composition	interstitial migration energy (lab-measured) [eV]
Cu (for Cu)	0.12
Ge (interstitial Cu impurity, from out-annealing of level H3, for Cu)	0.35
BaF2 (Fm-3m, fluorite, dilute Y-, La- or U-doped solid solution, for F)	0.71
SrF2 (for F)	0.93
Fe (approximate value, self-interstitial, for Fe)	0.3
AgCl (migration enthalpy, for Ag)	0.13
Fe (Im-3m, α, after electron irradiation, approximate, for Fe)	0.3
Cu (for Cu)	0.12
KBr (neutral halogen interstitial (H-center), after electron pulse irradiation, for Br)	0.09
Au (effective value from loop nucleation below about 100 K, for Au)	0.04
AgBr (noncollinear interstitialcy, for Ag, 473 to 603 K)	0.27
Mo (bcc, for Mo)	0.055